Measured properties

Task: give the experimental result for GaAs (F-43m, zincblende, parallel to [100], heavy holes, 10 K).
Answer: hole mass 0.34 m_e

Task: give the experimental result for GaAs.
Answer: hole mass 0.47 m_e

Task: give the experimental result for GaAs (F-43m, zincblende, heavy holes).
Answer: hole mass 0.36 m_e

Q: What hole mass has been measured for GaSb (cubic)?
A: 0.4 m_e.

Q: What hole mass has been measured for GaAs (split-off, 298 K)?
A: 0.14 m_e.

Task: give the experimental result for Si (Fd-3m, diamond, averaged over directions, light holes).
Answer: hole mass 0.16 m_e

Q: What hole mass has been measured for GaAs (F-43m, zincblende, averaged, light holes)?
A: 0.08 m_e.

Task: give the experimental result for GaN (hole band not resolved).
Answer: hole mass 0.8 m_e